formula	monoclinic angle β (lab-measured) [°]
LiMgBO3	91.29